Q: What heat capacity has been measured for NbN (θ, 298.15 K)?
A: 38 J/(mol K).